| composition | static permittivity, experimental |
|---|---|
| ZrSiO4 (at 1 MHz) | 12.6 |
| Ca3NiTa2O9 (ceramic, at microwave frequency) | 22 |
| Al2O3 (amorphous, film, ALD film grown at 300 C) | 7.8 |
| K0.5Na0.5NbO3 (ceramic, orthorhombic, approximate, spark plasma sintered, submicron grains) | 700 |
| ZrO2 (film, approximate, ALD film on Si) | 30 |
| Mg4NbTaO9 (ceramic, corundum-type, at microwave frequencies) | 11.8 |
| SiO2 (amorphous, fused silica, 1 kHz to 100 MHz, 298 K) | 3.8 |
| Si (cubic, at 9.1 GHz) | 12 |
| ZnSe (eps11, clamped and unclamped equal, at 10 kHz, 298 K) | 9.12 |
| KAl3Si3O10(OH)2 (muscovite) | 9 |
| NaNO3 (at 166 kHz) | 6.85 |
| NaCl | 5.77 |
| SiO2 (amorphous, fused silica, at 1 MHz, 298 K) | 3.78 |
| GdScO3 (along c) | 29 |
| CuBr (80 K) | 6.6 |
| SrTiO3 (cubic perovskite, approximate, 298 K) | 300 |
| Pb0.86La0.14(Zr0.65Ti0.35)0.965O3 (ceramic, at 10 kHz, 298 K) | 1450 |
| Ca0.28Sm0.28Li0.15Nd0.15TiO3 (ceramic, at 5 GHz, sintered at 1300 C) | 98 |
| KAlSi3O8 (orthoclase, at MHz frequencies) | 5.6 |
| Bi1.5ZnNb1.5O7 (Fd-3m, ceramic, cubic pyrochlore (α-BZN), MOD powder, sintered at 900 C) | 142 |
| SiO2 (quartz, static, in the basal plane) | 4.38 |
| Sr(La0.5Nb0.5)O3 (ceramic, microwave) | 37 |
| SrTiO3 (approximate value) | 330 |
| SiO2 (quartz, radio frequency, natural crystal, along c) | 4.27 |
| S (native mineral) | 3.6 |
| Bi4Ti3O12 (approximate) | 200 |
| CaF2 (at 500 Hz to 100 GHz, 300 K) | 6.81 |
| LiTaO3 (at 94 GHz, along c) | 42 |
| Li2B4O7 (at 100 kHz, approximate, along c, 298 K) | 10 |
| BaSO4 (barite, at radio frequency, nine samples, along c) | 7.88 |
| La3Ga5SiO14 (langasite, along c) | 50.7 |
| Ba120Sr30Zn47Ta94Ti9O450 (ceramic, at 10 GHz) | 42 |